Experimental results

compound, source, hole mobility [cm²/(V s)]
"SnTe (distorted NaCl, 300 K)", experimental, 840
InAs (300 K), experimental, 450
"Ge (intrinsic, purest form, drift, 300 K)", experimental, 1900
"Ge (cubic, 300 K)", experimental, 1800
"C (Fd-3m, film, diamond, boron-doped homoepitaxial film, Hall, 773 K)", experimental, 70
"Si (doped with 1e16 P per cm3, minority carriers, 300 K)", experimental, 400
"PbSe (Fm-3m, rock salt, 298 K)", experimental, 1000
"GaAs (3e+19 carriers per cm³, doping density 3e19 cm-3)", experimental, 40
"GaSb (undoped, p-type, low growth temperature, 298 K)", experimental, 900
"PbTe (1.9e+18 carriers per cm³, p-type, Ag-doped 2.17e-4 at.%, Hall, 300 K)", experimental, 710
"WO3 (film, solution-processed film)", experimental, 0.0094
"ZnGeP2 (1.4e+16 carriers per cm³, chalcopyrite, p-type, In-doped, Hall, 300 K)", experimental, 0.13
"CuSbS2 (p-type, natural crystal, 295 K)", experimental, 1.2
Cu2S (300 K), experimental, 5
"GaAs (film, 6.2e+19 carriers per cm³, p-type, heavily C-doped epilayer, Hall)", experimental, 57
"Ga0.87In0.13As0.12Sb0.88 (film, 2e+16 carriers per cm³, nominally undoped p-type, MBE-grown, approximate value, Hall, 300 K)", experimental, 300
"Al0.85Ga0.15As (film, 3.3e+17 carriers per cm³, p-type, Zn-doped, LPE, Hall)", experimental, 60
"GaAs (F-43m, zincblende, acceptor density about 1e15 cm-3, 77 K)", experimental, 9000
"ZnGeP2 (1.5e+10 carriers per cm³, chalcopyrite, p-type, undoped, Hall, 300 K)", experimental, 60
"Si (doped with 1e19 B per cm3, 300 K)", experimental, 70
"Mg2Si (Fm-3m, antifluorite, 300 K)", experimental, 65
Te (291 K), experimental, 1400
"GaAs (F-43m, zincblende, 300 K)", experimental, 402
"Bi0.875Ba0.125CuSeO (polycrystal, textured, two hot-forging steps, approximate)", experimental, 3.7
"ZnTe (film, 4.5e+17 carriers per cm³, zincblende, polycrystalline, 1 at.% Cu, annealed 350 C, Hall, 298 K)", experimental, 20
WSe2, experimental, 80
"ZnSe (3e+15 carriers per cm³, p-type, grown at non-optimum Zn vapour pressure)", experimental, 20
"GaN (P63mc, wurtzite, Mg-doped, low hole concentration)", experimental, 15
"ZnTe (zincblende, 300 K)", experimental, 110
"Si (intrinsic (lattice) mobility, drift, 298 K)", experimental, 480
"Si0.5Ge0.5 (approximate minimum versus composition, near x = 0.5, 298 K)", experimental, 130
"C (film, diamond, B-doped CVD layer, 6.4e16 cm-3 boron, Hall, 215 K)", experimental, 2750